Laboratory data

By experiment, one obtains for Ba0.85Ca0.15Zr0.1Ti0.9O3 (ceramic, doped with 0.04 wt% CeO2) a piezoelectric coefficient d33 of 600 pC/N.
Measurements on K0.582Na0.388Li0.03Nb0.8Ta0.2O3 (ceramic, poled, sintered 1140 C 2 h) yield a piezoelectric coefficient d33 of 199 pC/N.
Measurements on CaBi4Ti4O15 (film, effective, 500 nm film on Pt foil, a/b-axis oriented, crystallized in oxygen, poled at 30 V) yield a piezoelectric coefficient d33 of 260 pC/N.
By experiment, one obtains for (Bi0.5Na0.5)0.94Ba0.06TiO3 (ceramic, poled) a piezoelectric coefficient d33 of 117 pC/N.
Measurements on AlN (P63mc, wurtzite, 298 K) yield a piezoelectric coefficient d33 of 5 pC/N.
By experiment, one obtains for PbTiO3 (P4mm, tetragonal perovskite) a piezoelectric coefficient d33 of 117 pC/N.
By experiment, one obtains for (K0.5Na0.5NbO3)0.995(SrTiO3)0.005 (ceramic, 97.1% dense) a piezoelectric coefficient d33 of 110 pC/N.
Measurements on Hf0.95Y0.05O2 (film, effective, converse effect) yield a piezoelectric coefficient d33 of 5 pC/N.
Measurements on K0.47Na0.53NbO3 (poled along [001]C, along [001], 298 K) yield a piezoelectric coefficient d33 of 220 pC/N.
By experiment, one obtains for Ba0.95Ca0.05Ti0.91Zr0.05Sn0.04O3 (ceramic, rhombohedral-orthorhombic-tetragonal phase boundary, 298 K) a piezoelectric coefficient d33 of 560 pC/N.
By experiment, one obtains for Ba0.94Ca0.06Ti0.9Sn0.1O3 (ceramic, R-O-T phase boundary, 298 K) a piezoelectric coefficient d33 of 600 pC/N.
By experiment, one obtains for Sr2Bi4Ti5O18 (ceramic, 0.4 wt% MnCO3 doped, hot-forged, grain-oriented) a piezoelectric coefficient d33 of 51 pC/N.